| compound | cohesive energy [kcal/mol], measured |
|---|---|
| Y (enthalpy of formation of gaseous atoms, 298 K) | 103 |
| Cs (Im-3m, bcc, enthalpy of atomization, 298 K) | 19 |